Values from experiment

Experiment gives GaAs (Mg-implanted p-type layer, 1e15 cm-2 at 60 keV, annealed 800 C, residual defects, Hall, 300 K) a hole mobility of 100 cm²/(V s).
Experiments find that ZnO (film, 6e+17 carriers per cm³, Sb-doped p-type, MBE on Si(100), Hall, 298 K) has a hole mobility of 25.9 cm²/(V s).
Experiments find that InP (undoped, 300 K) has a hole mobility of 150 cm²/(V s).
Experiments find that HgSe (F-43m, zincblende) has a hole mobility of 2 cm²/(V s).
Experiment gives In0.09Ga0.91N (film, Mg-doped, p-type, annealed, approximate peak value, Hall, 150 K) a hole mobility of 40 cm²/(V s).
Experiments find that ZnSnP2 (5e+16 carriers per cm³, p-type) has a hole mobility of 55 cm²/(V s).
Experiments find that GaAs (1.2e+16 carriers per cm³, p-type, Zn-doped, approximate, Hall, 100 K) has a hole mobility of 1100 cm²/(V s).
Experiment gives MoSi2 (hexagonal CrSi2 type, 300 K) a hole mobility of 200 cm²/(V s).